By experiment, one obtains for Mg2MnO2(BO3) (C2/m, at 589 nm, pinakiolite, least principal value) a refractive index of 1.908.
By experiment, one obtains for Si (at 800 nm) a refractive index of 3.5.